[measured] NiCl2 (trigonal): heat of fusion = 77.28 kJ/mol
[measured] CaCl2: heat of fusion = 28.5 kJ/mol
[measured] GeBr4: heat of fusion = 12.13 kJ/mol
[measured] Co: heat of fusion = 16 kJ/mol
[measured] Re2O7: heat of fusion = 65.7 kJ/mol
[measured] AgCl: heat of fusion = 13.054 kJ/mol
[measured] Ni (Fm-3m, fcc): heat of fusion = 17 kJ/mol
[measured] Co: heat of fusion = 15.69 kJ/mol
[measured] I2: heat of fusion = 15.1 kJ/mol
[measured] Fe3O4: heat of fusion = 138.07 kJ/mol
[measured] H2O (ice): heat of fusion = 5.919 kJ/mol
[measured] PbCl2: heat of fusion = 23.8 kJ/mol